Experimental results

composition, source, heat of fusion [kJ/mol]
Xe (solid), experimental, 2.1
CdSb (Pbca), experimental, 32.04
S, experimental, 1.7
Tl (β), experimental, 4.3
Na2CO3, experimental, 28.03
Xe (solid), experimental, 2.3
Al2O3 (corundum), experimental, 107.5
Sr(OH)2 (tetragonal), experimental, 22.97